[lab-measured] Li (film, from optically derived loss function Im(1/epsilon)): bulk plasmon energy = 7.1 eV
[lab-measured] MgF2 (P42/mnm, rutile, from optical spectra): bulk plasmon energy = 25 eV
[lab-measured] C (amorphous, sigma + pi valence plasmon): bulk plasmon energy = 25 eV
[lab-measured] Sb: bulk plasmon energy = 15 eV
[lab-measured] YBa2Cu3O7 (ceramic, approximate, sintered pellet): bulk plasmon energy = 25 eV
[lab-measured] Bi (averaged over plasmon momenta, slightly above long-wavelength limit): bulk plasmon energy = 15 eV
[lab-measured] Mn (film): bulk plasmon energy = 20 eV
[lab-measured] InSb (loss from In 3d5/2 line): bulk plasmon energy = 13.3 eV